The band-gap energy is 0.6 eV for CoGeTe and 0 eV for Cr3Ge.